Values from experiment

La (standard sublimation enthalpy) was studied experimentally, and its cohesive energy equals 4.38 eV per atom. As measured, MgF2 is found to have a cohesive energy of 5.08 eV per atom. As measured, Hg (solid) is found to have a cohesive energy of 0.69 eV per atom. Ta (heat of condensation) was studied experimentally, and its cohesive energy equals 8.1 eV per atom.